How wide is the band gap in SrBi2Nb2O9? It's 3.43 eV. Ta3Be2 is a metal (Eg = 0 eV).